## NaI (analysis including long-range electrostatic interactions)
Lab-measured results
Schottky defect formation energy: 2 eV

## KCl (approximate experimental value)
Lab-measured results
Schottky defect formation energy: 2.25 eV

## KBr
Lab-measured results
Schottky defect formation energy: 2.36 eV

## TlBr (Pm-3m, CsCl structure)
Lab-measured results
Schottky defect formation energy: 1.1 eV

## KF (Fm-3m, rock salt, Schottky pair)
Lab-measured results
Schottky defect formation energy: 2.64 eV

## NaCl (from doped material)
Lab-measured results
Schottky defect formation energy: 2.45 eV

## LiF (enthalpy)
Lab-measured results
Schottky defect formation energy: 2.34 eV

## LiF (Fm-3m, rocksalt, quenched samples, vacancy pairs neglected)
Lab-measured results
Schottky defect formation energy: 2.45 eV

## CsI (enthalpy per Schottky pair)
Lab-measured results
Schottky defect formation energy: 1.9 eV

## NaF (Fm-3m, rock salt)
Lab-measured results
Schottky defect formation energy: 2.4 eV